{"formula": "Pt (dilute layer, chemisorption, for O2)", "source": "lab-measured", "heat of adsorption [kcal/mol]": 67}
{"formula": "Rh ((111) face, low coverage, molecular adsorption, for NO)", "source": "lab-measured", "heat of adsorption [kcal/mol]": 26}
{"formula": "W (film, evaporated film, initial heat, for O2, 298 K)", "source": "lab-measured", "heat of adsorption [kcal/mol]": 194}
{"formula": "Mn (film, initial heat, evaporated film, for H2)", "source": "lab-measured", "heat of adsorption [kcal/mol]": 17}
{"formula": "MnCl2 (zero surface coverage, for 1-chlorobutane, 343 to 368 K)", "source": "lab-measured", "heat of adsorption [kcal/mol]": 11.8}
{"formula": "Pt ((111) face, initial, low coverage (maximum value), for Xe)", "source": "lab-measured", "heat of adsorption [kcal/mol]": 7.6}